By experiment, one obtains for Fe0.990Si0.010 a saturation magnetisation of 2.14 T. Measurements on Lu2Co17 (P63/mmc, Th2Ni17 type, 298 K) yield a saturation magnetisation of 1.4 T. By experiment, one obtains for BaNi2Fe16O27 (W-type hexaferrite, 300 K) a saturation magnetisation of 0.421 T. By experiment, one obtains for PrFeO3 (weak ferromagnetism of canted antiferromagnet, along easy axis, along c, 298 K) a saturation magnetisation of 0.0071 T. Measurements on Co88Nb6Ti6 (amorphous, film, sputtered, field annealed, 298 K) yield a saturation magnetisation of 1.1 T. By experiment, one obtains for NiMn0.02Fe1.9O4 (polycrystal, approximate, corrected to X-ray density) a saturation magnetisation of 0.323 T. Measurements on Fe (approximate, rounded value) yield a saturation magnetisation of 2 T. Measurements on BaFe12O19 (polycrystal, M-type hexaferrite) yield a saturation magnetisation of 0.47 T. Measurements on Ba3Co2Fe24O41 (P63/mmc, Z-type hexaferrite) yield a saturation magnetisation of 0.339 T. By experiment, one obtains for SrFe12O19 (intrinsic value) a saturation magnetisation of 0.478 T. Measurements on NiFe2O4 yield a saturation magnetisation of 0.335 T. By experiment, one obtains for Y3Fe4.98Si0.02O12 (garnet, 293 K) a saturation magnetisation of 0.175 T.